{"formula": "CsI (Pm-3m, CsCl type)", "source": "experimental", "unit cell": "a = 4.558 Å"}
{"formula": "Mg3Pr (Fm-3m, BiF3 (DO3) type)", "source": "experimental", "unit cell": "a = 7.39 Å"}